It takes 5.88 eV to lift an electron across the band gap of SrSi2O2N2. What is the band gap of ZnMn2O4? It is approximately 1.7 eV.